| composition | Young's modulus [GPa], measured |
|---|---|
| SiO2 (amorphous, film, thermal oxide, 0.4 um thick) | 85 |